Experimental results

formula	electron mean free path (measured) [nm]
Cd (averaged over crystal direction, 273 K)	29